Q: What formation enthalpy has been measured for Na3AlF6 (cryolite, 298 K)?
A: -3318 kJ/mol.

Task: give the experimental result for WO2 (298 K).
Answer: formation enthalpy -570.66 kJ/mol

Task: give the experimental result for FeS (troilite, 298.15 K).
Answer: formation enthalpy -101.67 kJ/mol

Task: give the experimental result for RbCl (cubic, 298 K).
Answer: formation enthalpy -435.1 kJ/mol

Q: What formation enthalpy has been measured for SbCl3 (orthorhombic, 298 K)?
A: -382.2 kJ/mol.

Task: give the experimental result for FeOOH (goethite, 298 K).
Answer: formation enthalpy -568.2 kJ/mol

Task: give the experimental result for BeCl2 (β, 298 K).
Answer: formation enthalpy -496.22 kJ/mol

Task: give the experimental result for Ba(ClO4)2(H2O)3 (P63/m, 298 K).
Answer: formation enthalpy -1696 kJ/mol

Q: What formation enthalpy has been measured for HgBr2 (298 K)?
A: -170.7 kJ/mol.

Q: What formation enthalpy has been measured for Mg(ClO4)2 (298 K)?
A: -590.5 kJ/mol.

Q: What formation enthalpy has been measured for Ca3Al2Si3O12 (grossular, 298 K)?
A: -6642.9 kJ/mol.

Q: What formation enthalpy has been measured for KClO4?
A: -435 kJ/mol.

Q: What formation enthalpy has been measured for PbO2 (P42/mnm, rutile, 298 K)?
A: -277 kJ/mol.

Task: give the experimental result for FeS (alpha, 298 K).
Answer: formation enthalpy -100 kJ/mol

Q: What formation enthalpy has been measured for Ni2O3?
A: -489.5 kJ/mol.

Q: What formation enthalpy has been measured for TiC (298 K)?
A: -184.5 kJ/mol.